Experimental results

Experiments find that SiC (ceramic, sintered, 273 to 1673 K) has a linear thermal expansion coefficient of 5.4 10⁻⁶/K.

Experiments find that InP (400 K) has a linear thermal expansion coefficient of 4.5 10⁻⁶/K.

Experiments find that Na2SiO3 (amorphous) has a linear thermal expansion coefficient of 22 10⁻⁶/K.

Experiments find that PbO2 (P42/mnm, rutile, along c, 298 K) has a linear thermal expansion coefficient of 9.3 10⁻⁶/K.

Experiment gives ZnS a linear thermal expansion coefficient of 6 10⁻⁶/K.

Experiment gives Al2O3 (ceramic, sintered, 313 to 1073 K) a linear thermal expansion coefficient of 7.9 10⁻⁶/K.

Experiments find that LaAlO3 (indicative value) has a linear thermal expansion coefficient of 10 10⁻⁶/K.

Experiments find that SiO2 (amorphous, 173 to 473 K) has a linear thermal expansion coefficient of 0.48 10⁻⁶/K.

Experiments find that Au4V (ordered, annealed, 100 K) has a linear thermal expansion coefficient of 10 10⁻⁶/K.

Experiments find that CeO2 has a linear thermal expansion coefficient of 12 10⁻⁶/K.

Experiments find that Si3N4 (alpha, 298 to 1073 K) has a linear thermal expansion coefficient of 2.9 10⁻⁶/K.

Experiments find that LaMn0.4Co0.6O3 has a linear thermal expansion coefficient of 16 10⁻⁶/K.